Laboratory data

composition & method & resistivity [μΩ cm] \\
\hline
Na (cubic, purest metal, from measured resistivity-temperature coefficient product, 273 K) & experiment & 4.2 \\
CoPdO2 (R-3m, delafossite, along c, 298 K) & experiment & 2100 \\
Zn (residual resistivity subtracted, 100 K) & experiment & 1.6 \\
Pt (annealed, high-purity grade, 1773 K) & experiment & 55.38 \\
Cd (hcp, 293 K) & experiment & 6.99 \\
Ni (wrought metal, 293 K) & experiment & 6.84 \\
CuCr2Se4 (Fd-3m, polycrystal, spinel, hot-pressed, over 90% dense, 298 K) & experiment & 280 \\
Cu0.977Al0.023 (alloy, composition converted from wt%, 300 K) & experiment & 4.65 \\
HfC (Fm-3m, NaCl type, sample may be porous (about 80% dense), 80 K) & experiment & 41 \\
Ti2AlC (ceramic) & experiment & 40 \\
Cs (bcc, 273 K) & experiment & 18.3 \\
Na (273 K) & experiment & 4.27 \\